Reported measurements

| formula | static permittivity, measured |
|---|---|
| LiNbO3 (R3c, congruent composition, constant strain (clamped), in the basal plane) | 44 |
| Pb(Ti0.48Zr0.52)O3 (ceramic, tetragonal perovskite, free, parallel to poling axis) | 730 |
| CuO (monoclinic) | 18.1 |
| CdSe (clamped, along c, 298 K) | 10.2 |